- Na (Im-3m, bcc, solid just below melting point, approximate, 371 K): density (experimental) 0.95 g/cm³
- ZnS (F-43m, zincblende, theoretical (fully dense)): density (experimental) 4.08 g/cm³
- Ni (coarsely rounded value): density (experimental) 9 g/cm³
- Na2Co(SCN)4(H2O)8 (P42/n, julienite, synthetic): density (experimental) 1.648 g/cm³
- HAl(UO2)(PO4)(OH)3(H2O)4 (ranunculite, monoclinic (pseudoorthorhombic), calculated from X-ray cell): density (experimental) 3.39 g/cm³
- ThP: density (experimental) 8.813 g/cm³
- Fe2Si2O6 (ferrosilite, orthorhombic): density (experimental) 3.96 g/cm³
- MgSn(OH)6 (schoenfliesite): density (experimental) 3.483 g/cm³
- Ca2P2O7 (P41, β): density (experimental) 3.1 g/cm³
- Ca3TaGa3Si2O14 (P321, langasite type, 298 K): density (experimental) 4.63 g/cm³
- Tb2S3 (cubic): density (experimental) 6.28 g/cm³
- CaMg(CO3)2 (R-3, dolomite, at STP): density (experimental) 2.866 g/cm³
- Si (cubic, 300 K): density (experimental) 2.328 g/cm³
- N2 (solid, 8 K): density (experimental) 1.032 g/cm³
- Sr10(SiO4)3(SO4)3F2 (hexagonal): density (experimental) 4.023 g/cm³
- CaMgPO4F (C2/c, isokite): density (experimental) 3.27 g/cm³